## Al2O3 (ceramic, 293 K)
Measured results
heat capacity: 85 J/(mol K)

## BN (ceramic)
Measured results
heat capacity: 19.4 J/(mol K)

## KHF2 (α, 298 K)
Measured results
heat capacity: 76.9 J/(mol K)

## Cu (polycrystal, annealed, 99.9% plus purity, 273 to 373 K)
Measured results
heat capacity: 24.5 J/(mol K)